Researchers measured La1.85Sr0.15CuO4 (calorimetric) and found that its Debye temperature is 356 K.
Researchers measured N2 (solid, from heat capacity near T = half theta, calorimetric) and found that its Debye temperature is 70 K.
When Cd (elastic) is measured, the Debye temperature is 198 K.
Researchers measured Gd (measured at about half the Debye temperature) and found that its Debye temperature is 160 K.
Researchers measured Ru (calorimetric) and found that its Debye temperature is 400 K.
When AgSbSe2 is measured, the Debye temperature is 175 K.
Researchers measured Ti (high-temperature harmonic value, from entropy corrected to fixed volume, calorimetric) and found that its Debye temperature is 351 K.
When Sb (fit where heat capacity is half the Dulong-Petit value, calorimetric) is measured, the Debye temperature is 200 K.